The conduction band of NaLa(WO4)2 lies 4.07 eV above its valence band.

The accepted value for the gap of LaF3 is around 9.7 eV.